{"formula": "PuBr3(H2O)6 (monoclinic hexahydrate)", "source": "experimental", "unit cell": "a = 10.02 Å, b = 6.8 Å, c = 8.18 Å"}
{"formula": "Ba24Si100 (P4132, 298 K)", "source": "experimental", "unit cell": "a = 14.07 Å"}
{"formula": "CuFeS2 (I-42d, chalcopyrite)", "source": "experimental", "unit cell": "a = 5.28 Å, c = 10.4 Å"}
{"formula": "Er2Ti2O7 (Fd-3m)", "source": "experimental", "unit cell": "a = 10.09 Å"}
{"formula": "TiCo2 (Fd-3m, MgCu2 type (C15), Ti-rich side)", "source": "experimental", "unit cell": "a = 6.7 Å"}
{"formula": "Ba0.44TaO2.94 (hexagonal)", "source": "experimental", "unit cell": "a = 8.96 Å, c = 7.79 Å"}
{"formula": "Cs24In12Nb2As18 (triclinic)", "source": "experimental", "unit cell": "a = 9.52 Å, b = 9.54 Å, c = 25.16 Å"}
{"formula": "Fe2TiO4 (Fd-3m, ulvöspinel)", "source": "experimental", "unit cell": "a = 8.54 Å"}
{"formula": "TbH2 (Fm-3m, fluorite type)", "source": "experimental", "unit cell": "a = 5.25 Å"}
{"formula": "YBaSrCu3O7.03", "source": "experimental", "unit cell": "a = 3.85 Å, b = 3.79 Å, c = 11.55 Å"}
{"formula": "TbCoO3 (GdFeO3 type, Pbnm setting)", "source": "experimental", "unit cell": "a = 5.2 Å, b = 5.39 Å, c = 7.41 Å"}
{"formula": "Na0.10WO3 (tetragonal, 298 K)", "source": "experimental", "unit cell": "a = 5.25 Å, c = 3.9 Å"}
{"formula": "Cu2SnTe3 (cubic)", "source": "experimental", "unit cell": "a = 6.04 Å"}
{"formula": "Zn(CN)2 (P-43m)", "source": "experimental", "unit cell": "a = 5.9 Å"}
{"formula": "Fe (bcc, 298 K)", "source": "experimental", "unit cell": "a = 2.86 Å"}
{"formula": "H3BO3 (P32, orthoboric acid-T, ABC stacked, 297 K)", "source": "experimental", "unit cell": "a = 7.05 Å, c = 9.56 Å"}